Reported measurements

## UO2SO4(H2O)3 (298 K)
Measured results
formation enthalpy: -2754 kJ/mol

## VC (298 K)
Measured results
formation enthalpy: -102.6 kJ/mol

## Ca3Al2O6 (298.15 K)
Measured results
formation enthalpy: -3587.8 kJ/mol

## Mg(OH)2 (298 K)
Measured results
formation enthalpy: -924.66 kJ/mol

## PbS (298 K)
Measured results
formation enthalpy: -94.3 kJ/mol

## HoI3 (hexagonal)
Measured results
formation enthalpy: -598 kJ/mol

## CoBr2 (trigonal)
Measured results
formation enthalpy: -223 kJ/mol

## BaI2 (293 K)
Measured results
formation enthalpy: -610 kJ/mol

## TiO2 (P42/mnm, rutile, 298.15 K)
Measured results
formation enthalpy: -944.6 kJ/mol

## PbO (massicot (yellow), 298.15 K)
Measured results
formation enthalpy: -217.3 kJ/mol

## K2S4O6 (Cc, monoclinic, 298 K)
Measured results
formation enthalpy: -1644.7 kJ/mol

## VC0.88 (cubic, 298 K)
Measured results
formation enthalpy: -101.9 kJ/mol

## Na4P2O7 (rhombic, 298 K)
Measured results
formation enthalpy: -3166 kJ/mol

## Hg3N2 (298 K)
Measured results
formation enthalpy: 16 kJ/mol

## S (β (monoclinic), relative to orthorhombic α-S, 298 K)
Measured results
formation enthalpy: 0.33 kJ/mol

## TaN (298 K)
Measured results
formation enthalpy: -252.3 kJ/mol

## Ca2SiO4 (beta)
Measured results
formation enthalpy: -2307.5 kJ/mol

## TeO2 (298 K)
Measured results
formation enthalpy: -321.96 kJ/mol

## VOPO4(H2O) (298 K)
Measured results
formation enthalpy: -1954.3 kJ/mol

## GeS (298.15 K)
Measured results
formation enthalpy: -76.149 kJ/mol

## S4N4
Measured results
formation enthalpy: 498 kJ/mol

## CuSO4 (anhydrous, 298 K)
Measured results
formation enthalpy: -770.37 kJ/mol

## WCl4
Measured results
formation enthalpy: -469 kJ/mol

## CsBr (298 K)
Measured results
formation enthalpy: -394.6 kJ/mol

## FeSi2 (298 K)
Measured results
formation enthalpy: -91.8 kJ/mol

## CoFe2O4 (298 K)
Measured results
formation enthalpy: -1089 kJ/mol

## Zn2SiO4 (R-3, phenakite type)
Measured results
formation enthalpy: -1636.8 kJ/mol

## RbReO4 (298 K)
Measured results
formation enthalpy: -1102.9 kJ/mol

## Ca2SiO4 (β, 298 K)
Measured results
formation enthalpy: -2252 kJ/mol

## PbO2 (298 K)
Measured results
formation enthalpy: -272 kJ/mol

## Al2SiO4F2 (topaz, 298.15 K)
Measured results
formation enthalpy: -3084.5 kJ/mol

## Dy2O3 (cubic, 298 K)
Measured results
formation enthalpy: -1862.7 kJ/mol